Experimental results

LaFeO3 (perovskite, collinear, all nearest neighbours antiparallel) | measured | magnetic order antiferromagnetic
YbRh2Si2 | measured | magnetic order antiferromagnetic
La2Ni7 (P63/mmc) | measured | magnetic order antiferromagnetic
In2Cu2O5 (Pna21, powder, ferromagnetic layers coupled antiferromagnetically, Cu moments along b; most probable structure; 1% Er probe added) | measured | magnetic order antiferromagnetic
Mn3Rh (noncollinear) | measured | magnetic order antiferromagnetic
LaFe11.2Co0.7Si1.1 (Fm-3c, NaZn13 type) | measured | magnetic order ferromagnetic
Cr0.944Fe0.051Mn0.005 (Cr-5.5%Fe-0.5%Mn) | measured | magnetic order antiferromagnetic
MgV2O4 (Fd-3m, spinel) | measured | magnetic order antiferromagnetic
K2FeF4 | measured | magnetic order antiferromagnetic
La0.8Sr0.2MnO3 (7 K) | measured | magnetic order ferromagnetic
Fe1.5SiO4 (laihunite, ferric M2 sheets) | measured | magnetic order antiferromagnetic
Co2TiSn (Fm-3m, L2_1 Heusler) | measured | magnetic order ferromagnetic
Fe (Fm-3m, γ, metastable phase, commensurate) | measured | magnetic order antiferromagnetic
Fe2O3 (α, weak ferromagnetism between 260 K and Néel temperature) | measured | magnetic order antiferromagnetic
Sr3MgIrO6 (R-3c, powder, K4CdCl6 type) | measured | magnetic order antiferromagnetic
AlCr2 | measured | magnetic order antiferromagnetic